Reported measurements

Experiment gives CdTe (F-43m, zincblende) a temperature slope of the gap of -0.4 meV/K.
Experiments find that NaH3(SeO3)2 (α, optical gap, above transition at -79 C, optical absorption edge) has a temperature slope of the gap of -0.71 meV/K.
Experiments find that Sb2S3 (Pnma) has a temperature slope of the gap of -0.9 meV/K.
Experiment gives SbSI (Pna21, ferroelectric, absorption edge, at constant pressure, optical absorption) a temperature slope of the gap of -2.2 meV/K.
Experiment gives As (amorphous, 300 K) a temperature slope of the gap of -0.5 meV/K.
Experiments find that SiC (hexagonal (listed as wurtzite)) has a temperature slope of the gap of -0.33 meV/K.
Experiments find that GaAs (photoconduction spectral response) has a temperature slope of the gap of -0.4 meV/K.
Experiment gives Ge (linear coefficient) a temperature slope of the gap of -0.37 meV/K.